{"formula": "Rh2MnGa (B2, approximate)", "source": "measured", "Curie temperature [K]": 80}